Reported measurements

## InSb
Experimental results
transverse speed of sound: 2.05 km/s

## KMg3AlSi3O10(OH)2 (phlogopite, displacement along [100]; density 2.82 g/cm3, along [011])
Experimental results
transverse speed of sound: 3.5 km/s

## NaBi(MoO4)2 (I41/a, scheelite type, polarised along [010], along [101])
Experimental results
transverse speed of sound: 2.131 km/s

## NaBrO3 (polarised along [1-10], along [110], 298 K)
Experimental results
transverse speed of sound: 2.41 km/s

## Na0.71Ca0.29Al1.29Si2.71O8 (plagioclase, displacement along [001], along [110])
Experimental results
transverse speed of sound: 2.9 km/s

## SnO2 (P42/mnm, rutile, Hill average from single-crystal constants, 298 K)
Experimental results
transverse speed of sound: 3.818 km/s

## ZnO (along 39° rotated Y)
Experimental results
transverse speed of sound: 3.2 km/s

## NaCl (Fm-3m, rock salt, Hill average of measured single-crystal constants, 295 K)
Experimental results
transverse speed of sound: 2.605 km/s

## C (Fd-3m, diamond, perpendicular-polarised transverse mode, along [110])
Experimental results
transverse speed of sound: 11.66 km/s

## Ni (quasi-isotropic, 298 K)
Experimental results
transverse speed of sound: 3.016 km/s

## SrO (Hill average of single-crystal elastic constants, 160 K)
Experimental results
transverse speed of sound: 3.548 km/s

## CdS (P63mc, wurtzite)
Experimental results
transverse speed of sound: 1.84 km/s